Experimental results

As measured, Cu (3p3/2, for Cu) is found to have a core-level binding energy of 75.2 eV.
As measured, La0.8K0.2Cu0.2Mn0.8O3 (powder, La 3d5/2, for La) is found to have a core-level binding energy of 834.5 eV.
As measured, Te (3p3/2, for Te) is found to have a core-level binding energy of 820.8 eV.
UO2 (4f7/2, for U) was studied experimentally, and its core-level binding energy equals 380.2 eV.